Reported measurements

- NaI (static (DC) field): breakdown field (experimental) 0.69 MV/cm
- AlN (ceramic, substrate ceramic): breakdown field (experimental) 0.15 MV/cm